compound	refractive index (experimental)
NdPO4 (P21/c, at 589 nm, monazite, natural mineral, least principal value)	1.8
PbO (P4/nmm, at 589 nm, litharge, in the basal plane)	2.7
(N2H4)2H2GeF6 (at 589 nm, least principal value)	1.5
CaCuVO4(OH) (P212121, at 589 nm, calciovolborthite, middle principal value)	2
Mg6Fe2(OH)16CO3(H2O)4 (at 589 nm, pyroaurite, trigonal, in the basal plane)	1.6
MgF2 (film, at 550 nm, evaporated)	1.4
SrMoO4 (at 589 nm, greatest principal value)	1.9
CdS (at 1400 nm)	2.3
(NH4)2UO2(SO4)2(H2O)2 (P21/c, greatest principal value)	1.6
KAlSiO4 (at 589 nm, kaliophilite, orthorhombic, middle principal value)	1.5
Mg6H4(BO3)4(SO4)2(H2O)7 (at 589 nm, sulfoborite, middle principal value)	1.5
Mg3(OH)2Si4O10 (at 589 nm, talc, middle principal value)	1.6